Hg4OCl2 (at 589 nm, eglestonite) | experimental | refractive index 2.49
SiO2 (P42/mnm, at 589 nm, stishovite, mineral, anisotropic) | experimental | refractive index 1.8
Al2SiO5 (Pnnm, at 589 nm, andalusite, mean refractive index) | experimental | refractive index 1.638
CaCO3 (R-3c, at 508 nm, calcite, along c, 291 K) | experimental | refractive index 1.4896
CaAl2Si7O18(H2O)6 (at 589 nm, heulandite, single value for anisotropic crystal) | experimental | refractive index 1.49
AgBr (infrared window data) | experimental | refractive index 2.31
EuSe (infrared) | experimental | refractive index 2.4
CoAl2O4 (at 589 nm) | experimental | refractive index 1.78
CdCr2S4 (Fd-3m, at 633 nm, spinel, 298 K) | experimental | refractive index 3.57
Ag2HPO4 (at 589 nm, least principal value) | experimental | refractive index 1.7983
CoCO3 (R-3c, at 589 nm, calcite type, along c) | experimental | refractive index 1.6
KCaAl3Si3O12(H2O)5 (P-1, at 589 nm, willhendersonite, greatest principal value) | experimental | refractive index 1.517
InP (at 24790 nm) | experimental | refractive index 2.429
MgSiO3 (at 589 nm, enstatite (orthorhombic), single value) | experimental | refractive index 1.65
Ca1.98Na0.015Al1.985Fe0.94Mn0.02Mg0.025Si3.06O12(OH) (at 589 nm, epidote, natural, middle principal value) | experimental | refractive index 1.754
Ca (at 580 nm) | experimental | refractive index 0.29
Au (at 589.29 nm) | experimental | refractive index 0.2656
NiSiF6(H2O)6 (at 486 nm, along c) | experimental | refractive index 1.4105
Ca2Mg0.52Al0.96Si1.52O7 (P-421m, at 589 nm, melilite, optically isotropic composition) | experimental | refractive index 1.652
KBr (at 3000 nm) | experimental | refractive index 1.535
LiF (film, approximate, at midpoint of transparency range) | experimental | refractive index 1.37
SbI3 (at 589 nm, least principal value) | experimental | refractive index 2.36
BaAl2(SiO4)2 (at 589 nm, middle principal value) | experimental | refractive index 1.593
K2Si2O5 | experimental | refractive index 1.502